Values from experiment

In the laboratory, Mg1.8Fe0.2SiO4 (olivine, adiabatic, isotropic average, 1000 K) shows a bulk modulus of 117 GPa.